Reported measurements

[measured] K2Na2Sn3S8 (monoclinic): unit cell = a = 11.24 Å, b = 7.55 Å, c = 18.26 Å
[measured] HoCoO3 (orthorhombic, Pbnm setting): unit cell = a = 5.14 Å, b = 5.42 Å, c = 7.38 Å
[measured] Mo8Ga41 (R-3, V8Ga41 type): unit cell = a = 14.04 Å, c = 15.05 Å
[measured] Fe3PtN (perovskite type): unit cell = a = 3.86 Å
[measured] H2O (Fd-3m, ice Ic): unit cell = a = 6.36 Å
[measured] Sr(Co0.5Mo0.5)O3 (perovskite): unit cell = a = 3.94 Å, c = 3.98 Å
[measured] V8O15 (triclinic, P-1 cell, 298 K): unit cell = a = 5.42 Å, b = 7.02 Å, c = 40.65 Å
[measured] Co2Gd (powder, 295 K): unit cell = a = 7.26 Å
[measured] CuK2P2O7: unit cell = a = 8.05 Å, c = 10.97 Å
[measured] CdSc2S4 (Fd-3m, spinel): unit cell = a = 10.73 Å
[measured] AuCu (tP4, table remark 773 K): unit cell = a = 3.97 Å, c = 3.67 Å
[measured] Cu3TmS3 (P-3, trigonal): unit cell = a = 3.87 Å, c = 6.3 Å
[measured] Bi (hexagonal axes): unit cell = a = 4.55 Å
[measured] Sr2(B5O8(OH))2B(OH)3(H2O) (veatchite): unit cell = b = 11.74 Å, c = 6.65 Å
[measured] GeS2 (oF72): unit cell = a = 11.68 Å, b = 22.39 Å, c = 6.87 Å
[measured] Nd2Te5 (Nd2Te5 type): unit cell = c = 4.38 Å